Reported measurements

[lab-measured] BSr2Ca4Cu5O13 (tetragonal, oxygen content 13+delta): unit cell = a = 3.837 Å, c = 20.22 Å
[lab-measured] Pr(Pr0.03Fe0.72Mo0.25)12 (I4/mmm, ThMn12 type): unit cell = a = 8.62 Å, c = 4.805 Å
[lab-measured] Co2SnO4 (Fd-3m, spinel): unit cell = a = 8.61 Å
[lab-measured] Rb2LiFeF6 (6L elpasolite, low-temperature K2LiAlF6 type, metastable high-pressure form I): unit cell = a = 5.881 Å, c = 14.36 Å
[lab-measured] FePt (P4/mmm, L1_0 (ordered fct)): unit cell = c = 3.735 Å
[lab-measured] Rh (Fm-3m, fcc, 293 K): unit cell = a = 3.796 Å
[lab-measured] U0.84Nb0.16 (α'' (monoclinic martensite), unique axis c, gamma = 93.9 deg; Nb content approximate): unit cell = a = 5.84 Å, b = 5.708 Å, c = 4.955 Å
[lab-measured] MgSiO3 (enstatite, 300 K): unit cell = a = 18.23 Å, b = 8.82 Å, c = 5.18 Å
[lab-measured] Ni10P3Sn5 (Ni10P3Sn5 type, triclinic): unit cell = b = 8.415 Å
[lab-measured] YCo12B6 (R-3m, SrNi12B6 type, 298 K): unit cell = c = 7.435 Å
[lab-measured] Y0.5Ca1.5MgNi9 (R-3m, PuNi3 type): unit cell = a = 4.928 Å, c = 23.889 Å
[lab-measured] Fe2GeTe4 (orthorhombic, alternative orthorhombic cell): unit cell = a = 13.52 Å